Laboratory data

According to lab measurements, FeO (wüstite, iron-deficient Fe1-xO) has a Néel temperature of 198 K.
According to lab measurements, Tb (antiferromagnetic (helical or modulated) to paramagnetic transition) has a Néel temperature of 230 K.
According to lab measurements, GdAl3 has a Néel temperature of 17 K.
According to lab measurements, TmAu2 (MoSi2 type) has a Néel temperature of 3.2 K.
In the laboratory, CrAs0.4Sb0.6 (P63/mmc, NiAs type) shows a Néel temperature of 400 K.
According to lab measurements, MnF3 (C2/c, monoclinic) has a Néel temperature of 47 K.
In the laboratory, DyPd2Si2 shows a Néel temperature of 6 K.
In the laboratory, Mn0.95Co0.05O shows a Néel temperature of 125 K.